{"formula": "Sr (2p3/2, for Sr)", "source": "experimental", "core-level binding energy [eV]": 1940}
{"formula": "Cd (3d3/2, for Cd)", "source": "experimental", "core-level binding energy [eV]": 411.8}
{"formula": "Ba0.9Sr0.1MnO3 (powder, 2H hexagonal perovskite, Mn 2p3/2, Mn(IV) component; minor secondary phases present, for Mn)", "source": "experimental", "core-level binding energy [eV]": 642.4}
{"formula": "ZrO2 (film, 1s, surface oxide on Zr-C coating with 79 at.% C, for O, 298 K)", "source": "experimental", "core-level binding energy [eV]": 530.3}
{"formula": "Fe2O3 (powder, γ, 2p3/2, one of two equal peaks, C 1s at 284.9 eV, sulfate-contaminated commercial pigment, for Fe)", "source": "experimental", "core-level binding energy [eV]": 710.6}
{"formula": "Zn0.9Co0.1O (film, Co 2p1/2, nominal composition, sputtered at 120 W, C 1s at 285 eV, for Co)", "source": "experimental", "core-level binding energy [eV]": 797.16}
{"formula": "Sm (4d3/2, for Sm)", "source": "experimental", "core-level binding energy [eV]": 129}
{"formula": "Mo (M5, for Mo)", "source": "experimental", "core-level binding energy [eV]": 227}
{"formula": "Lu2O3 (4d3/2, for Lu)", "source": "experimental", "core-level binding energy [eV]": 205}
{"formula": "GaAs (2p3/2, for Ga)", "source": "experimental", "core-level binding energy [eV]": 1117.3}
{"formula": "Gd (4d, unsplit, for Gd)", "source": "experimental", "core-level binding energy [eV]": 141}
{"formula": "(NH4)4Zn(OH)6Mo6O18(H2O)4 (3s1/2, C 1s = 285 eV, sample at least partially dehydrated, for Zn)", "source": "experimental", "core-level binding energy [eV]": 139.8}